formula & method & formation enthalpy [kJ/mol] \\
\hline
K3AsO4 (298 K) & experiment & -1668.8 \\
Be3N2 (298 K) & experiment & -589.9 \\
Cu6Sn5 (η, nominal composition Cu0.548Sn0.452, 298 K) & experiment & -67.2 \\
Ba(ClO3)2(H2O) (298.15 K) & experiment & -1066 \\